CdSe (hexagonal, 298 K) by measurement -> elastic constant C44 13 GPa